Reported measurements

Pd2As (P2/m, at 400 nm, palladoarsenide, R2, polished section) by measurement -> reflectance 45 %
Ni3S4 (Fd-3m, at 580 nm, natural mineral, polished section) by measurement -> reflectance 47 %
TlFe2S3 (at 580 nm, picotpaulite, R1, lower reflectance of polished section) by measurement -> reflectance 25 %
Al (at 2000 nm, fcc, 99.5% commercial purity) by measurement -> reflectance 97 %
NiAs2 (at 1000 nm, pararammelsbergite, mean of measurements, unpolarised light, polished ore section) by measurement -> reflectance 59 %
Ti (P63/mmc, at 650 nm, hcp, 298 K) by measurement -> reflectance 54 %
Ag4SeS (at 550 nm, aguilarite, orthorhombic, read from measured dispersion curve) by measurement -> reflectance 35 %
Fe2O3 (R-3c, at 546 nm, hematite, along c) by measurement -> reflectance 26 %
Pb2.22Cu0.19Sb1.17Bi0.62S5 (Pnma, at 400 nm, jaskolskiite, R1, lower of two polarisations) by measurement -> reflectance 38 %
Ag3AuSe2 (at 420 nm, fischesserite) by measurement -> reflectance 33 %
Cu3AsS4 (I-42m, at 1000 nm, luzonite, mean over grains, unpolarised, natural mineral) by measurement -> reflectance 28 %
NiSb (P63/mmc, at 580 nm, breithauptite, R1 of anisotropic section) by measurement -> reflectance 47 %
As2S3 (at 546 nm, orpiment, R1, minimum for polarised light, polished section) by measurement -> reflectance 23 %
W (at 2000 nm) by measurement -> reflectance 85 %